Nb3Te4 is a metal (Eg = 0 eV). Nb2Ru3 has an energy gap of 0 eV. It is a metal.